Measured properties

[measured] PbThO3 (perovskite, monoclinic pseudocubic doubled cell, 8 formulas): unit cell = a = 8.95 Å
[measured] Tl4GeS4 (monoclinic): unit cell = b = 11.248 Å
[measured] Cs1.7Rb0.3CuBr4 (orthorhombic Pnma, nominal composition; EDX gives Cs1.78Rb0.22CuBr4, 298 K): unit cell = a = 10.127 Å, b = 7.938 Å, c = 12.864 Å
[measured] NH4(UO2)(AsO4)(H2O)3 (P4/ncc): unit cell = a = 7.189 Å, c = 18.191 Å
[measured] In2Se3 (β): unit cell = a = 4.02 Å, c = 19.2 Å
[measured] Rb3CeF7 (Fm-3m, cubic): unit cell = a = 9.52 Å
[measured] ZnS (film): unit cell = c = 6.25 Å
[measured] SrO: unit cell = a = 5.156 Å